Experimental results

compound, source, hole mobility [cm²/(V s)]
"IrSb3 (1.9e+19 carriers per cm³, skutterudite, 298 K)", experimental, 1150
"Te (intrinsic, 298 K)", experimental, 500
"Sb2Te3 (R-3m, trigonal)", experimental, 400
"C (Fd-3m, 6e+13 carriers per cm³, diamond, p-type, B-implanted at low temperature and annealed at 1450 C, compensation 0.005, Hall)", experimental, 400